Values from experiment

According to lab measurements, TeI (α, allowed transition, optical absorption) has a temperature slope of the gap of -0.878 meV/K.
In the laboratory, As2S5 (amorphous, optical (Tauc) gap, approximate, optical absorption, 80 to 300 K) shows a temperature slope of the gap of -0.67 meV/K.